Fe (Im-3m, α, δ, paramagnetic state, for Ni, 1083 to 1173 K) was studied experimentally, and its activation energy of diffusion equals 56 kcal/mol.

Zn (for Zn, along c, 593 to 688 K) was studied experimentally, and its activation energy of diffusion equals 21.9 kcal/mol.

As measured, Sn (for Au, along c) is found to have an activation energy of diffusion of 11 kcal/mol.

Fe (Im-3m, polycrystal, α, paramagnetic, for Ni, 1073 to 1173 K) was studied experimentally, and its activation energy of diffusion equals 61.9 kcal/mol.

As measured, Fe (polycrystal, for N, 253 to 433 K) is found to have an activation energy of diffusion of 18.4 kcal/mol.

Pu (polycrystal, ε, for Au, 753 to 913 K) was studied experimentally, and its activation energy of diffusion equals 10.3 kcal/mol.

As measured, Fe0.86V0.14 (polycrystal, for V, 1273 to 1723 K) is found to have an activation energy of diffusion of 56.5 kcal/mol.

Si (for Ga, 1373 to 1623 K) was studied experimentally, and its activation energy of diffusion equals 81 kcal/mol.